[measured] Hg2Cl2 (calomel, tetragonal): unit cell = a = 4.478 Å, c = 10.91 Å
[measured] Ni0.64Ga0.36 (P63/mmc, γ, filled NiAs type, high-temperature phase): unit cell = a = 4 Å, c = 4.98 Å
[measured] IrY (Pm-3m): unit cell = a = 3.4 Å
[measured] GdB12 (Fm-3m, powder, UB12 type, synthesised under high pressure): unit cell = a = 7.524 Å